Values from experiment

composition & method & piezoelectric coefficient d31 [pC/N] \\
\hline
LiNbO3 (trigonal (3m)) & experiment & -1 \\
CdS (labelled cubic but constants have hexagonal symmetry, 298 K) & experiment & -5 \\